Reported measurements

compound & method & formation enthalpy [kJ/mol] \\
\hline
ZnCl2 (298 K) & experiment & -415 \\